Laboratory data

CaF2 | measured | density 3.2 g/cm³
Sc (298 K) | measured | density 3 g/cm³
Ho2O3 (cubic) | measured | density 8.3 g/cm³
ZrP2 | measured | density 5.1 g/cm³